Fe (polycrystal, ingot iron, 99.9% plus, 273 to 373 K) was studied experimentally, and its linear thermal expansion coefficient equals 12.2 10⁻⁶/K.

La0.8Sr0.2AlO3 (ceramic, average over unstated temperature range) was studied experimentally, and its linear thermal expansion coefficient equals 9.9 10⁻⁶/K.

As measured, LiGaSiO4 (polycrystal, crystallized from glass, 8 h at 950 C) is found to have a linear thermal expansion coefficient of 6.8 10⁻⁶/K.

As measured, CaCrSn(PO4)3 (R-3c, polycrystal, NZP type, bulk sample, 298 to 1073 K) is found to have a linear thermal expansion coefficient of 1.99 10⁻⁶/K.

As measured, ThC0.76 (ordered, below order-disorder transition, 300 to 1020 K) is found to have a linear thermal expansion coefficient of 5.8 10⁻⁶/K.

KMg3(Si3Al)O10F2 (fluor-phlogopite, mean, below 400 C, along a) was studied experimentally, and its linear thermal expansion coefficient equals 9.2 10⁻⁶/K.

As measured, Al2O3 (ceramic, 99% Al2O3 ceramic) is found to have a linear thermal expansion coefficient of 7.2 10⁻⁶/K.

Mg (mean up to 100 C) was studied experimentally, and its linear thermal expansion coefficient equals 26 10⁻⁶/K.

As measured, ZnS (P63mc, wurtzite, in the basal plane, 298 K) is found to have a linear thermal expansion coefficient of 5.7 10⁻⁶/K.

Re0.248W0.752 (25 wt% Re, well-annealed, provisional values, 293 K) was studied experimentally, and its linear thermal expansion coefficient equals 4.9 10⁻⁶/K.

As measured, Er (along c, 700 K) is found to have a linear thermal expansion coefficient of 18.7 10⁻⁶/K.

Al (piping material, 294 to 422 K) was studied experimentally, and its linear thermal expansion coefficient equals 23.9 10⁻⁶/K.